Experimental results

[experimental] CoS2 (298 K): formation enthalpy = -153.1 kJ/mol
[experimental] Mg3Bi2: formation enthalpy = -126.8 kJ/mol
[experimental] Fe(OH)2 (hexagonal, 298 K): formation enthalpy = -568.2 kJ/mol
[experimental] Pb3(PO4)2 (298.15 K): formation enthalpy = -2594 kJ/mol
[experimental] TeI4 (298.15 K): formation enthalpy = -45.18 kJ/mol
[experimental] AuSn (P63/mmc, nickel arsenide structure): formation enthalpy = -31 kJ/mol
[experimental] Fe(H2PO4)3 (298 K): formation enthalpy = -3875.2 kJ/mol
[experimental] Al2Si2O5(OH)4 (halloysite, 298.15 K): formation enthalpy = -4101.2 kJ/mol
[experimental] Fe3C (Pnma, cementite, 298 K): formation enthalpy = 24.94 kJ/mol
[experimental] Sb2O4 (298 K): formation enthalpy = -895.81 kJ/mol
[experimental] ZnTe (298 K): formation enthalpy = -119.3 kJ/mol
[experimental] CuCl2 (298.15 K): formation enthalpy = -218.3 kJ/mol
[experimental] TbOCl (298 K): formation enthalpy = -985 kJ/mol
[experimental] (Hg(CN)2)2MgI2(H2O)8 (298 K): formation enthalpy = -2401.3 kJ/mol
[experimental] PdTe (298 K): formation enthalpy = -39 kJ/mol
[experimental] MoS2 (molybdenite, 298.15 K): formation enthalpy = -271.8 kJ/mol